Ho2O3 (body-centered cubic) | lab-measured | Néel temperature 1.8 K